Measured properties

Task: give the experimental result for IrO2 (tetragonal).
Answer: density 11.66 g/cm³